Values from experiment

- VI2 (for V): effective paramagnetic moment (lab-measured) 3.3 μB
- ErH2 (for Er): effective paramagnetic moment (lab-measured) 9.8 μB
- Gd2S3 (γ, for Gd): effective paramagnetic moment (lab-measured) 8.3 μB
- Mn0.25NbS2 (fit below 650-700 K, for Mn): effective paramagnetic moment (lab-measured) 5.42 μB
- MoSCl3 (for Mo): effective paramagnetic moment (lab-measured) 0.75 μB
- Ba2TbBiO6 (polycrystal, monoclinic double perovskite, solid-state sample, for Tb): effective paramagnetic moment (lab-measured) 9.07 μB
- CsO2 (III, per O2- ion, Curie-Weiss fit, for O): effective paramagnetic moment (lab-measured) 2 μB
- Mn2GeO4 (Pnma, powder, α, olivine, Curie-Weiss fit above 60 K, for Mn): effective paramagnetic moment (lab-measured) 5.85 μB
- YBa2Cu3O6.41 (orthorhombic, average per Cu ion, for Cu): effective paramagnetic moment (lab-measured) 0.31 μB
- UN (for U): effective paramagnetic moment (lab-measured) 3.1 μB
- YbNi2Sn (fit over 78-300 K, for Yb): effective paramagnetic moment (lab-measured) 4.33 μB
- UPt2Si2 (P4/nmm, CaBe2Ge2 type, for U, along c): effective paramagnetic moment (lab-measured) 2.87 μB
- Ho2O3 (body-centered cubic, for Ho): effective paramagnetic moment (lab-measured) 10.4 μB
- DyBa2Cu3O7 (oxygen content 6+delta, for Dy): effective paramagnetic moment (lab-measured) 11.1 μB
- OsF5 (for Os, 295 K): effective paramagnetic moment (lab-measured) 2.06 μB
- VCl2 (P-3m1, CdI2 type, for V): effective paramagnetic moment (lab-measured) 3.96 μB